Reported measurements

Measurements on Nb0.9Pd0.1 yield a superconducting temperature of 3.5 K.